Experimental results

- SnSe (film, polycrystalline film, 500 nm thick): smallest direct gap (experimental) 1.24 eV
- AlAs (Gamma-valley transition): smallest direct gap (experimental) 3.0 eV
- BiOBr (optical absorption, 293 K): smallest direct gap (experimental) 3.0 eV
- AlSb: smallest direct gap (experimental) 2.15 eV
- FeSi2 (β, optical measurements, 298 K): smallest direct gap (experimental) 0.85 eV
- FeSi2 (Cmce, β, n-type, extrapolated to 0 K, photoconductivity, 0 K): smallest direct gap (experimental) 0.89 eV
- SnS (orthorhombic, approximate): smallest direct gap (experimental) 1.3 eV
- CaO (Fm-3m, NaCl type, direct gap at X point, 2 K): smallest direct gap (experimental) 6.88 eV
- Si (at zone centre): smallest direct gap (experimental) 3.34 eV
- Mg2Ge (Fm-3m, CaF2 type): smallest direct gap (experimental) 1.8 eV
- SrTiO3 (perovskite): smallest direct gap (experimental) 3.75 eV
- AlSb (25 K): smallest direct gap (experimental) 2.38 eV
- HgGa2S4 (approximate, onset of direct transitions, Schottky barrier photosensitivity spectrum, 300 K): smallest direct gap (experimental) 2.85 eV
- Si (approximate value): smallest direct gap (experimental) 3.4 eV
- GaP (Γ valley, unstrained bulk): smallest direct gap (experimental) 2.78 eV
- B (amorphous, film, from spectral dependence of imaginary permittivity, optical constants): smallest direct gap (experimental) 1.38 eV